Values from experiment

Q: What elastic constant C11 has been measured for Al (300 K)?
A: 103.9 GPa.

Q: What elastic constant C11 has been measured for Al2O3 (sapphire, 298 K)?
A: 496.8 GPa.